{"formula": "Pb0.8Tl0.2 (tunnelling)", "source": "lab-measured", "electron–phonon coupling constant": 1.53}